When Ca3Al2O6 (amorphous) is measured, the formation enthalpy is -849 kcal/mol.

Researchers measured RbBr3 (298 K) and found that its formation enthalpy is -100 kcal/mol.

Researchers measured AgCl and found that its formation enthalpy is -30.13 kcal/mol.

When NbI5 (298 K) is measured, the formation enthalpy is -64.6 kcal/mol.